- CuBr0.3Cl0.7 (solid solution at melting minimum): melting point (measured) 408 °C
- FeVO4: melting point (measured) 880 °C
- TiCu (P4/nmm, B11, congruent): melting point (measured) 985 °C
- KLiWO4: melting point (measured) 632 °C
- (NH4)3Cu(NO3)5: melting point (measured) 151 °C
- LaCl3 (sample dehydrated from hydrate on heating, under nitrogen): melting point (measured) 850.7 °C
- Si2Te3 (hexagonal): melting point (measured) 892 °C
- Li7Sn2: melting point (measured) 783 °C
- (NH4)2O (solid): melting point (measured) -79 °C
- SF6 (sublimes at 1 atm, melts under pressure): melting point (measured) -50.2 °C
- Kr (fcc): melting point (measured) -156.6 °C
- Rb2BeF4: melting point (measured) 800 °C
- NOCl (solid): melting point (measured) -59.6 °C
- Ta2O5 (β (low-temperature)): melting point (measured) 1785 °C
- Fe2P (congruent): melting point (measured) 1365 °C
- HoI3 (hexagonal): melting point (measured) 994 °C
- BaTi3O7 (incongruent): melting point (measured) 1357 °C
- K5Zr2F13 (incongruent): melting point (measured) 854 °C
- CsBa2I5 (P21/c, monoclinic): melting point (measured) 610 °C
- Cs2InBr5 (α, incongruent): melting point (measured) 346 °C
- CaO: melting point (measured) 2924 °C
- SiBrCl2F: melting point (measured) -112.3 °C
- (NH4)Al(SO4)2(H2O)12 (possibly congruent): melting point (measured) 95 °C
- V (bcc): melting point (measured) 1920 °C